Measured properties

## BN (zincblende)
Experimental results
zone-centre TO phonon: 1055 cm⁻¹

## InN (P63mc, film, wurtzite, A1, heteroepitaxial, residual stress)
Experimental results
zone-centre TO phonon: 447 cm⁻¹

## AgBr
Experimental results
zone-centre TO phonon: 81 cm⁻¹

## BN (F-43m, cubic, zinc blende, 298 K)
Experimental results
zone-centre TO phonon: 1054.7 cm⁻¹

## GaN (F-43m, zincblende, 300 K)
Experimental results
zone-centre TO phonon: 558 cm⁻¹

## C (diamond, k = 0)
Experimental results
zone-centre TO phonon: 1310 cm⁻¹

## ZnS0.06Se0.94 (S-like (ZnS-like) mode of two-mode mixed crystal)
Experimental results
zone-centre TO phonon: 293 cm⁻¹

## InSb (300 K)
Experimental results
zone-centre TO phonon: 180 cm⁻¹